[measured] CaMg2Cl6(H2O)12 (at 589 nm, tachyhydrite): birefringence = 0.008
[measured] KH2PO4: birefringence = 0.04